Ag (adiabatic) | experimental | bulk modulus 105 GPa
YBa2Cu4O8 (Birch equation fit to low-pressure data, with B'=39) | experimental | bulk modulus 106 GPa
KF (cubic, from single-crystal elastic constants, 295 K) | experimental | bulk modulus 31.9 GPa
MnO (Fm-3m, B1, isotherm reduced from Hugoniot, Birch-Murnaghan fit with K0' fixed at 4) | experimental | bulk modulus 142 GPa
Fe2SiO4 (Pnma, fayalite, isothermal, 298 K) | experimental | bulk modulus 137.33 GPa
Fe (α (bcc)) | experimental | bulk modulus 175.8 GPa
C60 (sc, 236 K) | experimental | bulk modulus 9.42 GPa
Nb (from measured single-crystal elastic constants, 160 K) | experimental | bulk modulus 172.1 GPa